| compound | melting point [°C], measured |
|---|---|
| Ag91.2Sb8.8 (allargentum, incongruent) | 702.5 |
| HgI2 | 253 |
| Cu2Te (P6/mmm, hexagonal) | 1125 |
| GdB2 (hexagonal) | 2050 |
| S (β-S8 (monoclinic)) | 119 |
| GeSnS3 (incongruent) | 609 |
| SbF3 | 292 |
| K2O | 700 |